Values from experiment

Experiment gives KI a band gap of 6.3 eV.
Experiment gives BeO (average over anisotropy, 300 K) a band gap of 10.5 eV.